Laboratory data

Experiments find that Ni (film, at 600 nm, freshly evaporated) has a reflectance of 65 %.
Experiments find that Al (at 700 nm, polished surface) has a reflectance of 87 %.
Experiment gives InAs (at 1240 nm) a reflectance of 31 %.
Experiments find that Rh (film, at 3000 nm, evaporated film) has a reflectance of 92.5 %.